GaAs (semi-insulating, at 10 GHz) was studied experimentally, and its static permittivity equals 13.
As measured, S (along b) is found to have a static permittivity of 3.8.
K2SO4 (orthorhombic, static (infinite wavelength), along c) was studied experimentally, and its static permittivity equals 4.5.
As measured, PbZr0.65Ti0.35O3 (ceramic, doped with 1 mol% Nb2O5) is found to have a static permittivity of 470.
YAlO3 (ceramic, perovskite, at microwave frequency) was studied experimentally, and its static permittivity equals 16.
As measured, SiC (P63mc, 4H, 298 K) is found to have a static permittivity of 10.
As measured, LiNbO3 (low frequency, along c) is found to have a static permittivity of 32.
LiTaO3 (at 1 kHz, unclamped, thinned pyroelectric sensor chips, approximate mean, 298 K) was studied experimentally, and its static permittivity equals 44.
CaTiO3 (ceramic, sintered with 1-2% ZrO2 addition, high-frequency capacitor ceramic) was studied experimentally, and its static permittivity equals 150.
Nb2O5 (P, along c) was studied experimentally, and its static permittivity equals 31.
As measured, BeO (ceramic, at 1 MHz, 99.6% purity) is found to have a static permittivity of 6.7.
As measured, TiO2 (P42/mnm, rutile, approximate, at microwave frequencies) is found to have a static permittivity of 100.
As measured, InP (at 1 GHz) is found to have a static permittivity of 12.
As measured, C60 (film, fullerite, at 100 kHz) is found to have a static permittivity of 4.4.
Mg2Al4Si5O18 (ceramic, cordierite, at 1 MHz) was studied experimentally, and its static permittivity equals 4.5.
SrTiO3 (film, deposited at 475 C, Ru electrodes) was studied experimentally, and its static permittivity equals 100.
As measured, MgTiO3 (298 K) is found to have a static permittivity of 18.
As measured, CsH3(SeO3)2 (component 11, at 0.1 MHz, 273 K) is found to have a static permittivity of 80.
As measured, NaBr (Fm-3m, NaCl structure, 500 Hz to 20 MHz, 300 K) is found to have a static permittivity of 6.3.
SiO2 (amorphous, 293 K) was studied experimentally, and its static permittivity equals 3.8.
As measured, Sm2BaCu0.25Zn0.75O5 (Pnma, ceramic, microwave frequency) is found to have a static permittivity of 17.
As measured, GaAs (cubic (-43m)) is found to have a static permittivity of 12.
As measured, CdSe (P63mc, wurtzite, along c) is found to have a static permittivity of 10.
ZrSiO4 (amorphous) was studied experimentally, and its static permittivity equals 11.
AlN (ceramic, sintered, at 0.3-10 GHz) was studied experimentally, and its static permittivity equals 8.
As measured, LiGaO2 (unclamped, eps11, along a) is found to have a static permittivity of 7.2.
Pb3MgNb2O9 (cubic, approximate, 298 K) was studied experimentally, and its static permittivity equals 10000.
As measured, Pb0.94Sr0.06Ti0.47Zr0.53O3 (ceramic, poled, constant strain (clamped), along c) is found to have a static permittivity of 635.
As measured, (Ba0.98Sr0.02)4.2Sm9.2Ti18O54 (ceramic, at 4.8 GHz) is found to have a static permittivity of 81.
NiI2 (in the basal plane) was studied experimentally, and its static permittivity equals 8.
As measured, K2Mn2(SO4)3 (langbeinite, 298 K) is found to have a static permittivity of 8.7.
RbH2PO4 (unclamped, along a) was studied experimentally, and its static permittivity equals 41.